Experimental results

When ZnTe (F-43m, zincblende, direct, 298 K) is measured, the band gap is 2.35 eV.
When Cu2ZnSiSe4 (Pc, wurtz-kesterite, direct) is measured, the band gap is 2.22 eV.